- CdHg(SCN)4 (at 589.3 nm, in the basal plane, 293 K): refractive index (experimental) 1.9814
- Ba2NaNb5O15 (tungsten bronze, n0): refractive index (experimental) 2.37
- MgF2 (at 2000 nm, along c): refractive index (experimental) 1.379
- GeO2 (at 589 nm, crystalline, 6-coordinated Ge, mean over crystal directions if anisotropic): refractive index (experimental) 2.016